{"formula": "Ca3N2 (pseudo-hexagonal)", "source": "experimental", "density [g/cm³]": 2.6}
{"formula": "MnBr2 (P-3m1, CdI2 type, 298 K)", "source": "experimental", "density [g/cm³]": 4.4}
{"formula": "Te (α, 300 K)", "source": "experimental", "density [g/cm³]": 6.2}
{"formula": "Pb4Cu(SO4)(OH)8 (P21/c, elyite, calculated from X-ray cell)", "source": "experimental", "density [g/cm³]": 6.3}
{"formula": "NaCa2Al5Si13O36(H2O)14 (stilbite)", "source": "experimental", "density [g/cm³]": 2.2}
{"formula": "Co3S4 (Fd-3m, linnaeite, spinel type, 298 K)", "source": "experimental", "density [g/cm³]": 4.9}
{"formula": "NiAs3 (Im-3, chloanthite)", "source": "experimental", "density [g/cm³]": 6.5}
{"formula": "CaFeF5 (P21/c)", "source": "experimental", "density [g/cm³]": 3.2}
{"formula": "Y (293 K)", "source": "experimental", "density [g/cm³]": 4.5}
{"formula": "AgI (β, iodargyrite)", "source": "experimental", "density [g/cm³]": 5.7}
{"formula": "Se (polycrystal, grey metallic, slowly cooled from melt)", "source": "experimental", "density [g/cm³]": 4.8}
{"formula": "Ca2Fe3(PO4)3O2(H2O)3 (C2/c, mitridatite, measured specific gravity)", "source": "experimental", "density [g/cm³]": 3.2}
{"formula": "Li2B4O7 (I41cd, diomignite, natural mineral)", "source": "experimental", "density [g/cm³]": 2.4}
{"formula": "Cd (hexagonal, highest value reported, 290 K)", "source": "experimental", "density [g/cm³]": 8.7}
{"formula": "FeO(OH) (goethite, average for mineral)", "source": "experimental", "density [g/cm³]": 4.2}
{"formula": "TaC (Fm-3m, rock-salt)", "source": "experimental", "density [g/cm³]": 14}
{"formula": "Cu2HgSnS4 (tetragonal, calculated from X-ray cell)", "source": "experimental", "density [g/cm³]": 5.7}
{"formula": "Al2Th (P6/mmm, powder, AlB2 type, experimental density)", "source": "experimental", "density [g/cm³]": 6.8}
{"formula": "YF3 (Pnma, orthorhombic)", "source": "experimental", "density [g/cm³]": 5}
{"formula": "FeBr2 (hexagonal)", "source": "experimental", "density [g/cm³]": 4.6}
{"formula": "ThGeS (powder, tetragonal, directly measured density)", "source": "experimental", "density [g/cm³]": 8.3}
{"formula": "CaWO4 (293 K)", "source": "experimental", "density [g/cm³]": 6.1}
{"formula": "Pu2Si3 (P6/mmm, pseudo AlB2 type, from X-ray cell)", "source": "experimental", "density [g/cm³]": 8.8}
{"formula": "(NH4)2Cr2O7 (monoclinic, 298 K)", "source": "experimental", "density [g/cm³]": 2.1}
{"formula": "RuS2 (Pa-3, C2 type)", "source": "experimental", "density [g/cm³]": 6.1}
{"formula": "Be3Al2Si6O18 (beryl, synthetic emerald)", "source": "experimental", "density [g/cm³]": 2.6}
{"formula": "C (P63/mmc, graphite, 288 K)", "source": "experimental", "density [g/cm³]": 2.3}
{"formula": "CaSrV2O6(OH)2 (metadelrioite, triclinic)", "source": "experimental", "density [g/cm³]": 4.3}
{"formula": "Pb (approximate)", "source": "experimental", "density [g/cm³]": 11}
{"formula": "Ge3Bi2Te6 (hexagonal, experimental density)", "source": "experimental", "density [g/cm³]": 7.2}
{"formula": "Na0.12Nd0.81Al21.81O34 (β-Al2O3)", "source": "experimental", "density [g/cm³]": 3.4}
{"formula": "Ag6HgGeSe6 (γ, orthorhombic)", "source": "experimental", "density [g/cm³]": 7.2}